Measurements on ZnTh(NO3)6(H2O)8 (at 589 nm, least principal value) yield a refractive index of 1.5.
Measurements on CdS (at 620 nm) yield a refractive index of 2.5.
Measurements on SiC (β, n_infinity, electronic long-wavelength limit) yield a refractive index of 2.6.
Measurements on Zn2(AsO4)(OH) (Pnnm, at 589 nm, adamite, natural, Mapimi, greatest principal value) yield a refractive index of 1.8.